Reported measurements

[measured] Au (polycrystal, annealing near 60 C): vacancy migration energy = 0.66 eV
[measured] SrTiO3 (for O): vacancy migration energy = 0.98 eV
[measured] Al (approximate, near room temperature, 298 K): vacancy migration energy = 0.66 eV
[measured] Nb (Im-3m, bcc, deduced from annealing stage III after irradiation): vacancy migration energy = 0.55 eV
[measured] KCl (approximate experimental value, for Cl): vacancy migration energy = 0.95 eV
[measured] Pt (average; low quenched-in vacancy concentration): vacancy migration energy = 1.33 eV
[measured] LiF (Fm-3m, rocksalt, for F): vacancy migration energy = 1.1 eV
[measured] KBr (Fm-3m, NaCl structure, for K): vacancy migration energy = 0.65 eV
[measured] Si (monovacancy, approximate value): vacancy migration energy = 0.5 eV
[measured] MnF2 (for F, along c): vacancy migration energy = 0.8 eV
[measured] CsBr (for Cs, 593 to 823 K): vacancy migration energy = 0.58 eV
[measured] C (diamond, neutral vacancy, for C): vacancy migration energy = 2.3 eV
[measured] Ge (singly negative vacancy, n-type): vacancy migration energy = 0.42 eV
[measured] TlCl (for Tl): vacancy migration energy = 0.4 eV
[measured] Si (doubly negative vacancy, n-type float-zone, 70.5 to 87.2 K): vacancy migration energy = 0.18 eV
[measured] LiBr (approximate, extrinsic range, for Li): vacancy migration energy = 0.4 eV